In the laboratory, InGaZnO4 (amorphous) shows an electron mass of 0.34 m_e.

According to lab measurements, Ge (density-of-states, including all equivalent valleys) has an electron mass of 0.55 m_e.

According to lab measurements, Si (X-point minimum, low temperature, transverse) has an electron mass of 0.19 m_e.

According to lab measurements, InAs0.52Sb0.48 (polycrystal, 3.6e+16 carriers per cm³, 300 K) has an electron mass of 0.013 m_e.

In the laboratory, CdIn2Se4 (approximate) shows an electron mass of 0.15 m_e.

In the laboratory, CuI shows an electron mass of 0.33 m_e.

In the laboratory, PbTe (low temperature, transverse) shows an electron mass of 0.024 m_e.

According to lab measurements, InAs (F-43m, zincblende, band edge) has an electron mass of 0.024 m_e.